Measured properties

Experiments find that Sb (solid at melting point) has a volume thermal expansion coefficient of 33 10⁻⁶/K.
Experiment gives NaCl (89 to 194 K) a volume thermal expansion coefficient of 93 10⁻⁶/K.